Values from experiment

Ni (fcc, for Ni) by measurement -> effective paramagnetic moment 1.6 μB
K4Mn(CN)6 (low-spin Mn(II), for Mn) by measurement -> effective paramagnetic moment 2.2 μB
Zr40Cu54Gd6 (amorphous, fitted above 85 K, for Gd) by measurement -> effective paramagnetic moment 8 μB
Mn5Si3 (P63/mcm, D8_8, for Mn) by measurement -> effective paramagnetic moment 3.1 μB
CeHg4 (bcc, for Ce) by measurement -> effective paramagnetic moment 3 μB
GdBa2Cu3O7 (paramagnetic normal state above Tc, for Gd) by measurement -> effective paramagnetic moment 7.8 μB
MnAs0.9P0.1 (Pnma, MnP type, low-spin state, low-temperature Curie-Weiss region above Néel point, for Mn) by measurement -> effective paramagnetic moment 2.1 μB
K3Cr(CN)6 (for Cr, 80 K) by measurement -> effective paramagnetic moment 3.9 μB
GdB6 (for Gd, 80 to 300 K) by measurement -> effective paramagnetic moment 8 μB
EuPd2Si2 (for Eu) by measurement -> effective paramagnetic moment 7.5 μB
Pr0.89Fe4Sb12 (Im-3, filled skutterudite, per Fe site, from high-temperature susceptibility, for Fe) by measurement -> effective paramagnetic moment 0.6 μB
UF5(XeF6) (for U) by measurement -> effective paramagnetic moment 1.6 μB
VF4(NH3) (for V, 293 K) by measurement -> effective paramagnetic moment 1.8 μB
CoSO4(H2O)7 (for Co) by measurement -> effective paramagnetic moment 5 μB
CrBr3 (vacancy-ordered CdI2 type, for Cr) by measurement -> effective paramagnetic moment 3.9 μB